Researchers measured Fe2O3 (R-3c, hematite, relative to alpha-Fe at 293 K; natural hematite in weathered trachyte, for Fe, 293 K) and found that its isomer shift is 0.38 mm/s. When Tb1.156Fe4B4 (relative to α-Fe, for Fe, 300 K) is measured, the isomer shift is 0.018 mm/s. Researchers measured Fe81P6B13 (amorphous, average, relative to pure iron, for Fe, 298 K) and found that its isomer shift is 0.12 mm/s. When CaLaBaCu2.94Fe0.06O7 (P4/mmm, relative to metallic Fe at RT; doublet E, Fe clusters in Cu(1) sites, for Fe, 298 K) is measured, the isomer shift is -0.037 mm/s. When Li0.5Mg0.15Cr1.25Fe1.15O4 (ceramic, spinel, against alpha-Fe, tetrahedral A site, for Fe, 77 K) is measured, the isomer shift is 0.42 mm/s. When Nb (relative to Ir metal; 193Ir from Os in Nb host, for Ir) is measured, the isomer shift is 1 mm/s. When SrTiO3 (dilute Fe3+ impurity, as-doped crystal, vs sodium nitroprusside, for Fe) is measured, the isomer shift is 0.72 mm/s. When FeSi2 (β, relative to alpha-Fe at room temperature; site a; milled and annealed, for Fe, 300 K) is measured, the isomer shift is 0.08 mm/s.